As measured, Li2SO4(H2O) (Y-cut, along b, 293 K) is found to have a static permittivity of 10. BaLa4Ti4O15 (ceramic, microwave frequency) was studied experimentally, and its static permittivity equals 46. As measured, AlN (ceramic) is found to have a static permittivity of 9.1. BaLa4Ti4O15 (P-3c1, ceramic, microwave frequency, 98.4% dense) was studied experimentally, and its static permittivity equals 44. As measured, Ba(CoTi)1.2Fe9.6O19 (ceramic, M-type hexaferrite, at 10 MHz, 3 wt% Bi2O3 and 0.25 wt% Nb2O5 additives, 5.0% porosity) is found to have a static permittivity of 16. MgTiO3 (ceramic, at 50 Hz, zero-bias value) was studied experimentally, and its static permittivity equals 18. As measured, La2O3 (hexagonal) is found to have a static permittivity of 27. As measured, SiO2 (amorphous, fused silica, 293 K) is found to have a static permittivity of 3.8. As measured, BeO (ceramic, α, at 10 GHz, 99.5% pure, density 2.90 g/cm3, 298 K) is found to have a static permittivity of 6.6. As measured, CaTi0.54Al0.23Ta0.23O3 (ceramic, microwave frequency) is found to have a static permittivity of 47. NH4H2PO4 (along c) was studied experimentally, and its static permittivity equals 15. Ag0.4In1.6Te2.6 (298 K) was studied experimentally, and its static permittivity equals 16.